Laboratory data

## Y3Al5O12
Experimental results
refractive index: 1.8

## Al2O3 (R-3c, at 653 nm, sapphire)
Experimental results
refractive index: 1.8

## K2(UO2)2(VO4)2(H2O)3 (at 589 nm, carnotite, greatest principal value)
Experimental results
refractive index: 1.9

## Tl2Ni(SeO4)2(H2O)6 (at 589 nm, least principal value)
Experimental results
refractive index: 1.6

## Zn0.5Mg0.5Ga2O4 (Fd-3m, at 300 nm, spinel)
Experimental results
refractive index: 2

## AlCl3(H2O)6 (at 589 nm, least principal value)
Experimental results
refractive index: 1.5

## Al2Si2O5(OH)4 (at 589 nm, kaolinite, mean refractive index)
Experimental results
refractive index: 1.6

## AsS (at 760 nm, realgar, middle principal value, 298 K)
Experimental results
refractive index: 2.6

## BeAl2O4 (at 589 nm, chrysoberyl, mean index)
Experimental results
refractive index: 1.7

## ZnTe (at 620 nm, 298 K)
Experimental results
refractive index: 3

## KNO3 (at 589 nm, greatest principal value)
Experimental results
refractive index: 1.5

## LiIO3 (at 1060 nm, in the basal plane)
Experimental results
refractive index: 1.9

## BeAl2O4 (at 589 nm, chrysoberyl, natural, least principal value)
Experimental results
refractive index: 1.7

## Ca2MnAl2BSi4O15(OH) (at 589 nm, axinite, Mn end-member, least principal value)
Experimental results
refractive index: 1.7

## Sr0.75Ba0.25Nb2O5 (tungsten bronze, n0)
Experimental results
refractive index: 2.3

## NH4H2PO4 (ruby laser light)
Experimental results
refractive index: 1.5

## ZnS (at 10600 nm, hexagonal, 298 K)
Experimental results
refractive index: 2.3

## SrPd(CN)4(H2O)5 (at 589 nm, middle principal value)
Experimental results
refractive index: 1.6

## Y0.99Nd0.01VO4 (I41/amd, at 1064 nm, zircon, Nd-doped, nominally 1 at%, along c)
Experimental results
refractive index: 2.2

## Th(NO3)4(H2O)5 (at 589 nm, greatest principal value)
Experimental results
refractive index: 1.6

## ZnSe (film, at 600 nm, 37 nm thick, sputtered at 60 W)
Experimental results
refractive index: 2.7

## GaP (at 1600 nm)
Experimental results
refractive index: 3.1

## SiO2 (P4232, at 589 nm, melanophlogite)
Experimental results
refractive index: 1.4

## Ag3AsS3 (R3c, at 1530 nm, proustite, in the basal plane, 293 K)
Experimental results
refractive index: 2.8